| formula | melting point [°C], lab-measured |
|---|---|
| NaMnCl3 (reported as congruent) | 440 |